Values from experiment

[lab-measured] Zn: Vickers hardness = 38 kgf/mm²
[lab-measured] WC: Vickers hardness = 1730 kgf/mm²
[lab-measured] PuNi4 (C2/m, PuNi4 type, monoclinic): Vickers hardness = 225 kgf/mm²
[lab-measured] Rh0.883Pt0.117 (20 mass% Pt, HV 5): Vickers hardness = 165 kgf/mm²
[lab-measured] Al2Ca (523 K): Vickers hardness = 310 kgf/mm²
[lab-measured] Rh0.17Cu0.83 (microhardness HV0.02): Vickers hardness = 202 kgf/mm²
[lab-measured] Rh0.301Ni0.699 (polycrystal, annealed at 1000 C, 57 wt% Ni): Vickers hardness = 165 kgf/mm²
[lab-measured] Ti85Si15 (amorphous, melt-quenched amorphous alloy): Vickers hardness = 510 kgf/mm²